Hf (enthalpy of atomisation at 298 K, 298 K) | measured | cohesive energy 620 kJ/mol